{"formula": "GaSe (amorphous Ge on cleaved surface, with Ge, Ge's edge is higher)", "source": "lab-measured", "size of the valence band offset [eV]": 0.83}
{"formula": "CdTe (amorphous Si on cleaved CdTe, with Si, Si's edge is higher)", "source": "lab-measured", "size of the valence band offset [eV]": 0.75}
{"formula": "GaN (approximately corrected for piezoelectric fields, with AlN, GaN's edge is higher)", "source": "lab-measured", "size of the valence band offset [eV]": 0.67}
{"formula": "InP ((110) face, amorphous Si on InP(110), staggered gaps, with Si, Si's edge is higher)", "source": "lab-measured", "size of the valence band offset [eV]": 0.57}
{"formula": "ZnSe (amorphous Si on cleaved ZnSe, with Si)", "source": "lab-measured", "size of the valence band offset [eV]": 1.25}
{"formula": "GaN (P63mc, wurtzite, nonpolar sidewall of thick nanorod heterostructure, polarisation-free, with AlN, GaN's edge is higher)", "source": "lab-measured", "size of the valence band offset [eV]": 0.6}
{"formula": "ZnTe (with Si, Si's edge is higher)", "source": "lab-measured", "size of the valence band offset [eV]": 0.85}
{"formula": "Al0.5Ga0.5As (n-type AlGaAs on semi-insulating GaAs, measured on cleaved (110) cross-section, with GaAs)", "source": "lab-measured", "size of the valence band offset [eV]": 0.35}
{"formula": "Si (thermally grown amorphous SiO2 on crystalline Si, with SiO2, Si's edge is higher)", "source": "lab-measured", "size of the valence band offset [eV]": 4.5}
{"formula": "CuInSe2 (with ZnSe, CuInSe2's edge is higher)", "source": "lab-measured", "size of the valence band offset [eV]": 0.78}
{"formula": "ZnO (CdS evaporated on sputtered polycrystalline ZnO, with CdS, CdS's edge is higher, 298 K)", "source": "lab-measured", "size of the valence band offset [eV]": 1.2}